Measured properties

| composition | electron mass [m_e], measured |
|---|---|
| Ar (solid, from Wannier series of CH3I impurity) | 0.45 |
| Zn0.07Hg0.93Se (1.9e+16 carriers per cm³, 1.6 to 10 K) | 0.01 |
| InAs0.315Sb0.685 (polycrystal, 400 K) | 0.0175 |
| GaSe (indirect-gap conduction band minimum, along c) | 1.6 |
| PbTe (band edge, L valley, T <= 8 K, longitudinal) | 0.24 |
| PbSe (transverse) | 0.039 |
| PbS (n-type, cyclotron mass, isotropic Fermi surface section, carriers of order 1e18 cm-3, preliminary) | 0.14 |
| PbTe (Fm-3m, NaCl type, transverse, 4.2 K) | 0.022 |
| GaSb (cubic, 4.2 K) | 0.041 |
| AlAs (zincblende, X valley, longitudinal, 300 K) | 1.1 |
| GaP0.14As0.86 (300 K) | 0.085 |
| Mg2Si0.4Sn0.6 (polycrystal, 1.7e+20 carriers per cm³, density-of-states, n-type, Sb-doped, two conduction bands) | 1.51 |
| SiC (F-43m, zincblende) | 0.31 |
| InAs (F-43m, zincblende, 4.2 K) | 0.023 |
| Ge (transverse) | 0.0819 |
| Ge (n-type, unirradiated, transverse, 4.2 K) | 0.081 |
| HgTe (zincblende, density-of-states) | 0.03 |
| PbSe (Fm-3m, rock salt, L valley, transverse, 4.2 K) | 0.04 |
| Si (mean effective mass) | 0.33 |
| PbSe (1e+19 carriers per cm³, density-of-states, per valley (4 valleys), n-type, 300 K) | 0.14 |
| Si (density-of-states, including 6 equivalent valleys) | 1.08 |
| ZnS (F-43m, zincblende, bare mass, polaron effect removed) | 0.2 |
| Ge (longitudinal, 30 to 100 K) | 1.57 |
| SrO (polaron) | 0.77 |